By experiment, one obtains for Th (value at 0 K) a work function of 3.4 eV.
Measurements on C yield a work function of 4.4 eV.